Laboratory data

Experiments find that Be (293 K) has a density of 1.816 g/cm³.
Experiments find that Ba4GeSb2Se11 (orthorhombic, calculated from X-ray cell) has a density of 5.404 g/cm³.
Experiments find that NaCr(SiO3)2 (C2/c, ureyite (diopside type), 298 K) has a density of 3.605 g/cm³.
Experiment gives AgSbSe2 (cubic) a density of 6.64 g/cm³.
Experiments find that BaMn9O16(OH)4 (psilomelane, natural sample with minor impurities) has a density of 4.71 g/cm³.
Experiment gives FeAl2O4 (cubic, theoretical (full) density) a density of 4.35 g/cm³.
Experiments find that KAlSi3O8 (microcline, specific gravity, amazonite variety) has a density of 2.56 g/cm³.
Experiments find that Ba(IO3)2 (293 K) has a density of 5.23 g/cm³.
Experiment gives Ho7PtI12 (R-3, X-ray density, 293 K) a density of 6.452 g/cm³.
Experiments find that Al6(PO4)2(PO3OH)2(OH)8(H2O)4 (P-1, planerite, measured specific gravity) has a density of 2.68 g/cm³.
Experiment gives YbAgGe (P-62m, ZrNiAl type, from lattice constants, 298 K) a density of 9.801 g/cm³.
Experiments find that Mn3B(PO4)(OH)6 (seamanite, calculated from X-ray cell) has a density of 3.132 g/cm³.
Experiments find that Pd0.6Ag0.4 has a density of 11.3 g/cm³.
Experiment gives WSi2 a density of 9.8 g/cm³.
Experiment gives Be (reinforcement filament or whisker, from specific gravity) a density of 1.8 g/cm³.
Experiments find that Be(BH4)2(NH3)4 (orthorhombic) has a density of 0.78 g/cm³.
Experiments find that Ge (α) has a density of 5.32 g/cm³.
Experiment gives Mg2Si2O6 (enstatite, orthorhombic, relative density of natural mineral) a density of 3.3 g/cm³.
Experiment gives KAlSiO4 (P63, kalsilite) a density of 2.621 g/cm³.
Experiment gives Fe2O3 (haematite) a density of 5.1 g/cm³.
Experiments find that NiOOH (β) has a density of 4.68 g/cm³.
Experiments find that C (graphite, theoretical full density) has a density of 2.26 g/cm³.
Experiments find that Al7(BO3)(SiO4)3O3 (dumortierite, natural massive gem material) has a density of 3.3 g/cm³.
Experiment gives Sr(OH)2(H2O)8 (tetragonal) a density of 1.9 g/cm³.